Measured properties

Measurements on NiIn (Pm-3m, CsCl type) yield a unit cell of a = 3.099 Å.
Measurements on TlGaGeSe4 (monoclinic) yield a unit cell of a = 13.583 Å, b = 7.402 Å, c = 30.741 Å.